The band gap of La3NbO7 is 3.9 eV. The band gap of Nb3Be is 0 eV, as it is metallic.